Values from experiment

As measured, SiO2 (low tridymite (monoclinic Cc)) is found to have a unit cell of a = 18.5 Å, b = 5 Å, c = 25.8 Å.
As measured, Ce5Sb3 (P63/mcm, D8_8) is found to have a unit cell of a = 9.302 Å, c = 6.514 Å.
As measured, Na5Fe3F14 (P42212, γ, tetragonal chiolite type, quenched high-temperature phase, 298 K) is found to have a unit cell of a = 7.345 Å.
As measured, La1.06Fe4B4 (rare-earth sublattice subcell of composite structure, 298 K) is found to have a unit cell of c = 3.64 Å.